Experimental results

NaAlSi3O8 (at 589 nm, albite, mean of principal indices) | lab-measured | refractive index 1.535
K2(UO2)2V2O8(H2O)3 (at 589 nm, carnotite, greatest principal value) | lab-measured | refractive index 1.959
Al4Ta3O13(OH) (at 589 nm, simpsonite, in the basal plane) | lab-measured | refractive index 2.035
Ca2V6O17(H2O)11 (at 589 nm, pascoite, greatest principal value) | lab-measured | refractive index 1.825
Ca5(PO4)3F (P63/m, at 589 nm, fluorapatite, natural Durango crystal, minor Na, rare-earth, Cl; sodium light presumed, in the basal plane) | lab-measured | refractive index 1.6362
Ag3SbS3 (at 671 nm, pyrargyrite, along c) | lab-measured | refractive index 2.88
PbF2 (at 12000 nm) | lab-measured | refractive index 1.62
GeSe (at 589 nm) | lab-measured | refractive index 4.25
CdS (film, at 3000 nm) | lab-measured | refractive index 2.3
CuGaSe2 (at 780 nm, in the basal plane) | lab-measured | refractive index 2.958
NH4H2AsO4 (at 486.1 nm, tetragonal, paraelectric, in the basal plane) | lab-measured | refractive index 1.5859
Mg2Al4Si5O18 (at 589 nm, cordierite, least principal value) | lab-measured | refractive index 1.53
NaCl (Fm-3m, at 400 nm, rock salt, relative to air, 293 K) | lab-measured | refractive index 1.5677
ThO2 (at 2000 nm, probably evaporated film) | lab-measured | refractive index 1.75
K2SiO3(H2O) (at 589 nm, average index) | lab-measured | refractive index 1.5
KMn10Si12O30(OH)12 (at 589 nm, parsettensite, in the basal plane) | lab-measured | refractive index 1.576